{"formula": "AlBeSiO4(OH) (euclase)", "source": "measured", "unit cell": "a = 4.63 Å, b = 14.27 Å, c = 4.76 Å"}
{"formula": "Ni3V2O8 (powder)", "source": "measured", "unit cell": "a = 8.24 Å, b = 11.38 Å"}
{"formula": "BeF2 (tetragonal, similar to β-cristobalite)", "source": "measured", "unit cell": "a = 6.6 Å, c = 6.74 Å"}
{"formula": "NaFe3Al6(BO3)3Si6O18(OH)4 (schorl (tourmaline))", "source": "measured", "unit cell": "a = 16.03 Å, c = 7.15 Å"}
{"formula": "EuNbO3 (Pm-3m, cubic perovskite)", "source": "measured", "unit cell": "a = 4.028 Å"}
{"formula": "Al2O3 (γ)", "source": "measured", "unit cell": "a = 7.924 Å"}
{"formula": "CdIn2Se4 (tetragonal pseudocubic, cell with c = 1163 pm)", "source": "measured", "unit cell": "a = 5.815 Å"}
{"formula": "KFe(SO4)2 (yavapaiite)", "source": "measured", "unit cell": "a = 8.12 Å, b = 5.14 Å, c = 7.82 Å"}
{"formula": "Ba2NdBiO6 (powder, cubic)", "source": "measured", "unit cell": "a = 8.703 Å"}
{"formula": "Sr3GaP3 (orthorhombic, 200 K)", "source": "measured", "unit cell": "a = 18.786 Å, b = 6.387 Å, c = 12.403 Å"}
{"formula": "ZnO (hexagonal)", "source": "measured", "unit cell": "a = 3.252 Å, c = 5.213 Å"}
{"formula": "Cr2GeC (P63/mmc, Cr2AlC type)", "source": "measured", "unit cell": "c = 12.08 Å"}
{"formula": "LiNaMn8Si10O28(OH)2 (nambulite, triclinic, natural mineral, composition near the formula)", "source": "measured", "unit cell": "a = 7.621 Å, b = 11.761 Å, c = 6.731 Å"}
{"formula": "ThSiSe (tetragonal)", "source": "measured", "unit cell": "a = 4.012 Å, c = 17.5 Å"}
{"formula": "CeIr1.4Sn4.6 (cubic, approximate composition)", "source": "measured", "unit cell": "a = 9.72 Å"}
{"formula": "Fe2Mo (hexagonal Laves)", "source": "measured", "unit cell": "a = 4.755 Å, c = 7.767 Å"}